MgCO3 (magnesite, 298 K) by measurement -> elastic constant C13 58.8 GPa
SiO2 (quartz) by measurement -> elastic constant C13 12.6 GPa
ZrSiO4 (I41/amd, zircon, nonmetamict, 298 K) by measurement -> elastic constant C13 149 GPa
Sn (tetragonal, adiabatic, 378 K) by measurement -> elastic constant C13 50.7 GPa
MgSO4(H2O)7 (orthorhombic, 298 K) by measurement -> elastic constant C13 18.2 GPa
Tb (300 K) by measurement -> elastic constant C13 21.79 GPa
Al2SiO4F2 (topaz) by measurement -> elastic constant C13 85 GPa
Zr (hexagonal, 298 K) by measurement -> elastic constant C13 65.3 GPa
Ba(NO2)2(H2O) (hexagonal) by measurement -> elastic constant C13 17.8 GPa
LiIO3 (α) by measurement -> elastic constant C13 20.8 GPa
Al71Ni16Co13 (decagonal quasicrystal (S1-type superstructure)) by measurement -> elastic constant C13 66.62 GPa
CdS (P63mc, wurtzite, isothermal) by measurement -> elastic constant C13 48 GPa
Zr (P63/mmc, α (hcp), adiabatic, 298 K) by measurement -> elastic constant C13 65.88 GPa
Co (hexagonal, adiabatic) by measurement -> elastic constant C13 102.7 GPa
Al2O3 (R-3c, corundum, 293 K) by measurement -> elastic constant C13 111 GPa
TeO2 (paratellurite, constant electric field) by measurement -> elastic constant C13 22 GPa
Al2SiO5 (andalusite, 298 K) by measurement -> elastic constant C13 116 GPa
Na0.44Ca0.56Al1.56Si2.44O8 (plagioclase) by measurement -> elastic constant C13 44.1 GPa
U (α, 298 K) by measurement -> elastic constant C13 21.8 GPa
Ti (hexagonal, 873 K) by measurement -> elastic constant C13 68.8 GPa
Mg (adiabatic, 298 K) by measurement -> elastic constant C13 21.7 GPa
ZnO (300 K) by measurement -> elastic constant C13 106.1 GPa
AlPO4 (berlinite) by measurement -> elastic constant C13 13.5 GPa
AlN (P63mc, wurtzite, 298 K) by measurement -> elastic constant C13 99 GPa
C (P63/mmc, graphite) by measurement -> elastic constant C13 16 GPa
LiAlSi2O6 (spodumene, 298 K) by measurement -> elastic constant C13 64 GPa
Cd by measurement -> elastic constant C13 41 GPa
H2O (hexagonal ice, 270 K) by measurement -> elastic constant C13 5.63 GPa
TiO2 (P42/mnm, rutile, 473 K) by measurement -> elastic constant C13 143.2 GPa
Co (hexagonal, 293 K) by measurement -> elastic constant C13 103 GPa
TiO2 (P42/mnm, rutile) by measurement -> elastic constant C13 150 GPa
GaS (P63/mmc, β) by measurement -> elastic constant C13 15 GPa